## Pt (293 K)
Measured results
Seebeck coefficient: -5.13 μV/K

## Pd (1273.1 K)
Measured results
Seebeck coefficient: -39.38 μV/K

## Pt (absolute, 1200 K)
Measured results
Seebeck coefficient: -20.56 μV/K

## PbTe (polycrystal, 9.5e+17 carriers per cm³, p-type, undoped, spark plasma sintered, 100 nm to 1 um grains, 95% dense, 298 K)
Measured results
Seebeck coefficient: 328 μV/K

## CoSbS (1e+20 carriers per cm³, 2 at% Te added, n-type, 298 K)
Measured results
Seebeck coefficient: -198 μV/K

## Bi2Te3 (polycrystal, p-type, Sn-doped, 3-6e19 holes per cm3, approximate, 298 K)
Measured results
Seebeck coefficient: 220 μV/K

## SrBa7Al16Si30 (1e+21 carriers per cm³, 298 K)
Measured results
Seebeck coefficient: -30 μV/K

## Bi2Te3 (polycrystal, 4e+19 carriers per cm³, n-type, 47.8 wt% Te, 293 K)
Measured results
Seebeck coefficient: -179 μV/K